Experimental results

Experiments find that U (tetragonal, 993 K) has a unit cell of a = 10.76 Å, c = 5.65 Å.

Experiment gives NaFeF4 (NaNbO2F2 type) a unit cell of a = 7.91 Å, b = 5.35 Å, c = 7.53 Å.

Experiment gives Ni2MnGa (Fm-3m, L2_1) a unit cell of a = 5.8 Å.

Experiments find that Th2S3 (D5_8) has a unit cell of a = 10.99 Å, b = 3.96 Å, c = 10.85 Å.

Experiments find that Cr0.905Mo0.095 (polycrystal, 16.2 wt% Mo, 293 K) has a unit cell of a = 2.92 Å.

Experiment gives NbC0.75 a unit cell of a = 4.43 Å.

Experiment gives Cs (bcc) a unit cell of a = 6.14 Å.

Experiment gives CO2 (Pa-3, pyrite type, solid) a unit cell of a = 5.63 Å.

Experiments find that LiFe0.925Al0.05PO4 (powder, olivine, nominal composition) has a unit cell of a = 10.33 Å, b = 6.01 Å, c = 4.7 Å.

Experiments find that NaI (fcc, 298 K) has a unit cell of a = 6.47 Å.

Experiments find that Na4Sn2S6(H2O)14 (triclinic) has a unit cell of a = 10.11 Å, b = 7.03 Å, c = 9.8 Å.

Experiments find that Gd2Hf2O7 (Fd-3m, pyrochlore) has a unit cell of a = 10.49 Å.

Experiments find that Ni(NH3)6Br2 (Fm-3m, K2PtCl6 type) has a unit cell of a = 10.48 Å.

Experiment gives GdCl3 (PuBr3 type, 298 K) a unit cell of a = 3.88 Å, b = 11.73 Å, c = 8.52 Å.

Experiment gives FeOOH (goethite (α)) a unit cell of a = 4.65 Å, b = 10.02 Å, c = 3.04 Å.

Experiments find that Ta2C (L'3) has a unit cell of a = 3.09 Å, c = 4.93 Å.